Reported measurements

composition & method & activation energy of diffusion [eV] \\
\hline
Si (for Al) & experiment & 3.5 \\
Bi (for Bi, along c) & experiment & 1.4 \\
Si (neutral-vacancy component, for Ga) & experiment & 3.4 \\
Si (for P, along [111], 1223 to 1508 K) & experiment & 3.7 \\
Ni (for Ni, 1223 to 1293 K) & experiment & 2.9 \\
Ag (for O, 673 to 1173 K) & experiment & 0.48 \\
In (for In) & experiment & 0.78 \\
GaAs (slow component, anomalous diffusion, for Ag, 773 to 1433 K) & experiment & 1.5 \\
NbC0.868 (for C, 1900 to 2315 K) & experiment & 4.4 \\
KCl (vacancy-pair contribution, for Cl, 833 to 1033 K) & experiment & 2.6 \\
ZnTe (for Zn, 1033 to 1133 K) & experiment & 2.6 \\
Te (for Hg) & experiment & 0.81 \\
Na2S (in hydrogen, for S, 693 to 1073 K) & experiment & 1.8 \\
Si (interstitial solute, for He) & experiment & 1.3 \\
InSb (for Cu, 503 to 763 K) & experiment & 0.37 \\
Ni (at 0.75-0.98 of melting point, for Ag) & experiment & 2.9 \\
GaAs (self-diffusion, more recent data, for As, 1173 to 1273 K) & experiment & 4.4 \\
Fe (Fm-3m, fcc, for Nb) & experiment & 2.7 \\
PbTe (tracer, Te-rich crystals, for Te, 833 to 993 K) & experiment & 1 \\
NaCl (for Na, 823 to 993 K) & experiment & 1.8 \\
CsI (for I, 683 to 813 K) & experiment & 1.4 \\
Ni (for V, 1073 to 1573 K) & experiment & 2.9 \\
Ti (Im-3m, β (bcc), straight-line Arrhenius fit, for Nb) & experiment & 1.4 \\
Zr (β, for O, 1323 to 2073 K) & experiment & 1.8 \\
Fe (α, dilute solution, for N) & experiment & 0.79 \\
NaCl (vacancy migration plus formation part, for Na) & experiment & 1.8 \\
Fe (α, bcc, for Fe) & experiment & 2.6 \\
AlAs (for Ga, 1123 to 1373 K) & experiment & 3.6 \\
Sn (self-diffusion, for Sn) & experiment & 1.1 \\
GaAs (Ga + 1% Zn source, surface concentration 4-5e18 cm-3, for Zn, 1173 to 1273 K) & experiment & 1.4 \\
KBr (high-temperature region, below 973 K, for Br) & experiment & 2.6 \\
Th (α, for N, 1173 to 1673 K) & experiment & 0.98 \\